Reported measurements

- Bi (from 0.3-1.8 K, calorimetric): Debye temperature (measured) 118.5 K
- Ti (P63/mmc, α, hcp): Debye temperature (measured) 426 K
- KCl (T = 0 limit, heat capacity corrected to fixed volume, calorimetric, 0 K): Debye temperature (measured) 235 K